Laboratory data

CdTe (F-43m, zincblende, light holes, 300 K) | measured | hole mass 0.13 m_e
TlBr (polaron mass, X point, perpendicular to 100, along perpendicular to [100]) | measured | hole mass 0.74 m_e
GaP (light holes) | measured | hole mass 0.16 m_e
InAs (cubic, split-off) | measured | hole mass 0.14 m_e
AlSb (lightly doped, 300 K) | measured | hole mass 0.4 m_e
PtSb2 (Pa-3, pyrite, conductivity, 300 K) | measured | hole mass 0.2 m_e
InSb (light holes) | measured | hole mass 0.0152 m_e
GaSb (F-43m, zincblende, B parallel to [100], heavy holes, 30 K) | measured | hole mass 0.29 m_e